{"formula": "In0.53Ga0.47As (F-43m, zinc blende, along [001], heavy holes)", "source": "experimental", "hole mass [m_e]": 0.465}
{"formula": "AlSb (cubic (Td), light holes)", "source": "experimental", "hole mass [m_e]": 0.11}